composition, source, Pockels coefficient [pm/V]
"CdS (at 589 nm, wurtzite, r51, unclamped)", measured, 3.7
"KH2PO4 (tetragonal -42m, r63, unclamped (low frequency))", measured, -10.5